Measured properties

Researchers measured ZnS (F-43m, sphalerite) and found that its formation enthalpy is -205 kJ/mol.
When VO (face-centred, 298 K) is measured, the formation enthalpy is -431 kJ/mol.
When PbSe (298.15 K) is measured, the formation enthalpy is -98.5 kJ/mol.
Researchers measured LaI3 (PuBr3 type) and found that its formation enthalpy is -700.9 kJ/mol.
When SiC (F-43m, β, 298 K) is measured, the formation enthalpy is -69.1 kJ/mol.
Researchers measured Co0.93Se (γ, recalculated from 700 K with estimated heat capacity, 298.15 K) and found that its formation enthalpy is -52.7 kJ/mol.
Researchers measured FeCl2 (hexagonal, 298 K) and found that its formation enthalpy is -341.8 kJ/mol.
When CeN (298 K) is measured, the formation enthalpy is -326.4 kJ/mol.
Researchers measured PbO2 and found that its formation enthalpy is -268 kJ/mol.
When SrCl2 (α, 298 K) is measured, the formation enthalpy is -828.9 kJ/mol.
When FeCl2(NH3)6 (298 K) is measured, the formation enthalpy is -993.7 kJ/mol.
When SrBr2 (298 K) is measured, the formation enthalpy is -715.9 kJ/mol.
Researchers measured Pd3Si (298 K) and found that its formation enthalpy is -253 kJ/mol.
When MgSO4 (298 K) is measured, the formation enthalpy is -1310 kJ/mol.
Researchers measured BiCl3 (298 K) and found that its formation enthalpy is -379.3 kJ/mol.
Researchers measured UN1.466 (β, 298.15 K) and found that its formation enthalpy is -362.2 kJ/mol.
When CdHg (β, relative to liquid Hg, 298 K) is measured, the formation enthalpy is -8.7 kJ/mol.
Researchers measured RuSe2 (Pa-3, pyrite type, 298 K) and found that its formation enthalpy is -161.5 kJ/mol.
When BaTbO3 (powder, perovskite, 298 K) is measured, the formation enthalpy is -1607.6 kJ/mol.
Researchers measured K2CO3 (298 K) and found that its formation enthalpy is -1151 kJ/mol.
Researchers measured VO and found that its formation enthalpy is -426.38 kJ/mol.
Researchers measured FeCl2 (R-3m, 298 K) and found that its formation enthalpy is -341.8 kJ/mol.
Researchers measured HgCl (298 K) and found that its formation enthalpy is -131.9 kJ/mol.
When GdCl3 (298 K) is measured, the formation enthalpy is -1004 kJ/mol.